Values from experiment

[experimental] KCl (sylvite): melting point = 771 °C
[experimental] NH4NO3 (ammonia niter): melting point = 169.8 °C